{"formula": "AlP (F-43m, zincblende, indirect, 298 K)", "source": "measured", "band gap [eV]": 2.45}
{"formula": "SiC (α, approximate value)", "source": "measured", "band gap [eV]": 3.0}
{"formula": "InAs (direct, at zone centre, estimated for 0 K, 0 K)", "source": "measured", "band gap [eV]": 0.42}
{"formula": "Sr2SnSe3F2 (orthorhombic)", "source": "measured", "band gap [eV]": 2.24}